Values from experiment

When Ge (high purity, after heating to melting point, 1210 K) is measured, the thermal conductivity is 0.173 W/(cm K). When Cu2O (99.9% pure, crystals with polycrystalline interface, 361.8 K) is measured, the thermal conductivity is 0.0448 W/(cm K). When Al (high purity, corrected for impurity scattering and thermal expansion, 400 K) is measured, the thermal conductivity is 2.359 W/(cm K). Researchers measured BeO (ceramic, packaging substrate material) and found that its thermal conductivity is 2.18 W/(cm K). Researchers measured C (graphite, pyrolytic, recommended value, in the basal plane, 2000 K) and found that its thermal conductivity is 2.5 W/(cm K). Researchers measured Na0.804WO3 (along [100], 381 K) and found that its thermal conductivity is 0.158 W/(cm K). Researchers measured SiC (6H, 300 K) and found that its thermal conductivity is 3.6 W/(cm K). Researchers measured Ge (high purity, after heating to melting point, 800 K) and found that its thermal conductivity is 0.193 W/(cm K).